Experimental results

composition	hole mobility (experimental) [cm²/(V s)]
Si (Hall, 600 K)	100
As2Se3 (amorphous, Hall coefficient negative although thermopower positive (holes dominant); temperature independent, Hall)	0.076
AgBr (microscopic mobility, approximate value, 298 K)	1
GaAs (Be-implanted p-type layer, 1e15 cm-2 at 60 keV, annealed 800 C, residual defects, Hall, 300 K)	95
SnSe (polycrystal, 7.9e+15 carriers per cm³, undoped, ball-milled 5 h, sintered 0.5 h, Hall)	3.6
Si (listed as (light) hole mobility, 298 K)	500
InAs0.23Sb0.77 (film, 3.6e+16 carriers per cm³, p-type, on InSb buffer, Hall, 77 K)	923
Sb2Te3 (film, 3.6e+19 carriers per cm³, 61.2% Te, deposited at 220 C, Hall)	174
GaSb (F-43m, 1e+17 carriers per cm³, zincblende, approximate, doping about 1e17 cm-3, 300 K)	880
ZnSe (6.4e+12 carriers per cm³, p-type, Li-doped, grown at optimum Zn vapour pressure)	78
GaN (F-43m, zincblende, 300 K)	350
V (Hall, 298 K)	3.8
C (Fd-3m, film, 1e+14 carriers per cm³, diamond, boron-doped homoepitaxial CVD film, Hall, 298 K)	290
MgO (1873 K)	7
GaN (P63mc, wurtzite, 300 K)	10
Ge (Fd-3m, diamond, high purity, 300 K)	1900
GaAs (F-43m, zincblende, approximate, doping below 1e15 cm-3, 300 K)	400
Ge (film, 5e+16 carriers per cm³, as-deposited sputter epitaxy film on Si, p-type from defects, dislocated, Hall)	300
Sb0.14GaN (film, 9e+16 carriers per cm³, wurtzite, p-type, sputtered at 400 C, nominal target composition)	146
PtSb2 (3.2e+18 carriers per cm³, p-type, Hall, 77 K)	1610
Si (Fd-3m, diamond, 300 K)	490
B12As2 (icosahedral, approximate, flux-grown, high impurity concentration, Hall)	25
GaP (highest value obtained, drift, 300 K)	135
In0.09Ga0.91N (film, Mg-doped, p-type, annealed, Hall, 300 K)	10
Ru2Si3 (1e+18 carriers per cm³, p-type, Hall, 298 K)	3.5
GaAs (9.9e+16 carriers per cm³, p-type, Cu-diffused at 850 C for 12 h, horizontal Bridgman, Hall, 300 K)	242
Si (1e+18 carriers per cm³, 298 K)	200
ZnO (film, 9e+16 carriers per cm³, p-type, N-doped, MBE-grown)	2
SnTe (film, 3e+19 carriers per cm³, p-type, doped with 0.8 wt% Ge, 298 K)	1150
GaN (film, 1.4e+20 carriers per cm³, p-type, heavily Mg-doped, impurity-band conduction likely, MBE grown at 700 C, Hall, 298 K)	2.5
C (Fd-3m, diamond, natural diamond, low field, drift, 298 K)	2100
InP (p-type, early impure sample, Hall, 298 K)	60